- FeSi2 (ceramic, low-temperature semiconducting phase, acceptor, Fe0.94Mn0.06Si2, high purity, for Mn, 200 to 500 K): defect level above the valence band (measured) 0.1 eV
- Si (deep level of the centre with the 1.014 eV luminescence line, for Cu pair (interstitial Cu-substitutional Cu)): defect level above the valence band (measured) 0.1 eV
- GaAs (double donor, first ionization level, As on Ga site, for As antisite (EL2)): defect level above the valence band (measured) 0.75 eV
- Hg0.61Cd0.39Te (Cu-related trap in Cu-doped sample, for Cu): defect level above the valence band (measured) 0.07 eV
- Si (ion-implanted, level unstable over weeks, for O): defect level above the valence band (measured) 0.41 eV
- Si (double donor level (+/++), for vacancy): defect level above the valence band (measured) 0.13 eV
- Ge (donor level, for Au): defect level above the valence band (measured) 0.041 eV
- Si (acceptor, second of two levels, for Ni): defect level above the valence band (measured) 0.76 eV
- Si (hole trap, thermal emission activation energy, laser-annealed p-type, for interstitial Fe): defect level above the valence band (measured) 0.45 eV
- Ge (deep acceptor, for Co): defect level above the valence band (measured) 0.25 eV
- Si (acceptor, atomic configuration uncertain, for Ni): defect level above the valence band (measured) 0.18 eV
- GaP (F-43m, acceptor, for Cu): defect level above the valence band (measured) 0.53 eV
- Si (Al-doped p-type, one of two bistable pair configurations, assignment tentative, for Fe-Al pair): defect level above the valence band (measured) 0.2 eV
- Si (acceptor, for Al): defect level above the valence band (measured) 0.072 eV
- Si (donor (0/+), interstitial Fe-substitutional Al, <100> pair, for Fe-Al pair): defect level above the valence band (measured) 0.13 eV
- ZnS (film, singly charged V_Zn-, acceptor, for Zn vacancy): defect level above the valence band (measured) 0.55 eV
- Si (donor, probably interstitial, for Os): defect level above the valence band (measured) 0.3 eV
- Si (donor, for FeB pair): defect level above the valence band (measured) 0.1 eV
- SiC (P63mc, 6H, acceptor, thermal ionisation energy, for Al): defect level above the valence band (measured) 0.27 eV
- CdTe (deep hole trap P1 specific to P doping, not the shallow acceptor; emission activation energy, p-type, for P): defect level above the valence band (measured) 0.32 eV
- Ge (acceptor, for Al): defect level above the valence band (measured) 0.01 eV
- ZnS (deep acceptor, W2+/W+ transition, Zn site, optical ionisation, for W): defect level above the valence band (measured) 2.548 eV
- GaAs (acceptor, Ni2+/Ni3+ level, Ga site, for Ni): defect level above the valence band (measured) 0.2 eV
- Si (acceptor, shallow, for Al): defect level above the valence band (measured) 0.072 eV